Measured properties

formula	saturation magnetisation (measured) [T]
MnBi (extrapolated to 0 K, 0 K)	0.85
Fe3O4 (magnetite)	0.56
Fe (pure iron)	2.1
Fe29Ni49P14B6Si2 (amorphous, saturation induction Bs, 298 K)	0.49
FePt (tetragonal)	1.4
Fe80P16B1C3 (amorphous)	1.7
Fe3O4 (spinel, 0 K)	0.64
Tb (0 K)	3.3
La0.7Sr0.3MnO3 (rhombohedral perovskite, low-temperature limit)	0.7
Co (P63/mmc, α, 273 K)	1.8
Gd2.8La0.2Fe5O12 (Ia-3d, garnet)	0.025
Fe14Y2B (300 K)	1.4
Co2MnSi (Fm-3m, full Heusler)	1.3
Dy (low temperature, T to 0 K)	3.8
Fe2O3 (P4132, γ (maghemite), 298 K)	0.54
Fe3O4 (film, recording medium film)	0.5
Ni0.81Fe0.19 (film)	0.9
Fe (bcc)	2.2
Co (technically pure, 298 K)	1.8
MnBi (P63/mmc, film, LTP, hexagonal, 40 nm c-axis textured film, traces of residual Bi, 298 K)	0.67
Fe2O3 (γ, 298 K)	0.52
Sm3Fe5O12 (Ia-3d, garnet, 298 K)	0.17
Eu2ErGa0.7Fe4.3O12 (film, garnet, [100] oriented bubble film)	0.02
Fe3O4 (Fd-3m, inverse spinel)	0.67